Experimental results

ZnS (sphalerite, isotropic polycrystal average) | lab-measured | longitudinal speed of sound 5.38 km/s